Reported measurements

Pt (heat capacity taken from Debye model, 298 K) by measurement -> Grüneisen parameter 2.89
SiO2 (quartz, from expansion, bulk sound velocity and Cp at atmospheric pressure) by measurement -> Grüneisen parameter 0.653